## Fe (α, for N, 773 K)
Measured results
diffusion coefficient: 3.6e-08 cm²/s

## Fe (chemical diffusion from pure Al, for Al, 1173 K)
Measured results
diffusion coefficient: 3.8e-09 cm²/s

## MgZn2 (for Zn, along c, 773 K)
Measured results
diffusion coefficient: 6.9e-09 cm²/s

## Ag (for Ag, 1093 K)
Measured results
diffusion coefficient: 5.6e-10 cm²/s

## Pb (initial concentration 2 at% Mg, for Mg, 493 K)
Measured results
diffusion coefficient: 1.2e-10 cm²/s

## AgCl (interdiffusion, about 5 mol% concentration difference, for Cu, 511 K)
Measured results
diffusion coefficient: 2.4e-07 cm²/s

## Co0.98Ga0.0133O (polycrystal, tracer diffusion, 90-95% dense, for Co, 1783 K)
Measured results
diffusion coefficient: 1.67e-07 cm²/s

## La0.92MnO3 (tracer diffusion coefficient D*, for O, 1273 K)
Measured results
diffusion coefficient: 2.45e-13 cm²/s

## Bi2Ga4O9 (for O, along b, 1073 K)
Measured results
diffusion coefficient: 2e-14 cm²/s

## Fe0.62Mn0.38 (γ, intrinsic (partial) diffusion coefficient, for Fe, 1363 K)
Measured results
diffusion coefficient: 5.29e-12 cm²/s

## Cu2O (tracer self-diffusion, oxygen pressure 0.01 cm Hg, for Cu, 1073 K)
Measured results
diffusion coefficient: 1.9e-09 cm²/s

## Fe (α, for N, 823 K)
Measured results
diffusion coefficient: 7.4e-08 cm²/s